Measured properties

Task: give the experimental result for Zr0.87Ce0.13O2 (P42/nmc, ceramic, tetragonal, 95% dense).
Answer: Young's modulus 168.53 GPa

Task: give the experimental result for Fe0.512Ni0.488 (polycrystal, minimum over directions in textured polycrystal, 298 K).
Answer: Young's modulus 78 GPa